Reported measurements

## FeS (pyrrhotite, 298 K)
Experimental results
formation enthalpy: -100.4 kJ/mol

## CdCO3 (otavite, 298 K)
Experimental results
formation enthalpy: -750.6 kJ/mol

## Mn3O4 (298 K)
Experimental results
formation enthalpy: -1368.6 kJ/mol

## VCl2
Experimental results
formation enthalpy: -452 kJ/mol